{"formula": "Zr0.92Y0.16O2.08 (Fm-3m, fluorite, Hill average of single-crystal elastic constants, 298 K)", "source": "measured", "transverse speed of sound [km/s]": 3.8}
{"formula": "InAs", "source": "measured", "transverse speed of sound [km/s]": 2.4}
{"formula": "InSb (polarised along [1-10], along [110], 298 K)", "source": "measured", "transverse speed of sound [km/s]": 1.6}
{"formula": "LiF (polarised along [1-10], along [110], 293 K)", "source": "measured", "transverse speed of sound [km/s]": 3.7}
{"formula": "Na0.65WO3 (cubic, Hill average from measured single-crystal constants, 431 K)", "source": "measured", "transverse speed of sound [km/s]": 3.4}
{"formula": "Mg2Al14O23 (Fd-3m, spinel, Hill average from single-crystal constants, 298 K)", "source": "measured", "transverse speed of sound [km/s]": 5.7}
{"formula": "ZnO (hexagonal, along c, 293 K)", "source": "measured", "transverse speed of sound [km/s]": 2.8}
{"formula": "PbMoO4 (polarised along [100], along [010])", "source": "measured", "transverse speed of sound [km/s]": 2.2}